Values from experiment

compound & method & magnetic order \\
\hline
ErRh2Si2 & experiment & antiferromagnetic \\
LiFePO4 (olivine, collinear) & experiment & antiferromagnetic \\
O2 (powder, α (monoclinic)) & experiment & antiferromagnetic \\
Nd2Co12P7 (ground state; ferromagnetic at higher temperature, Nd and Co sublattice moments opposed) & experiment & antiferromagnetic \\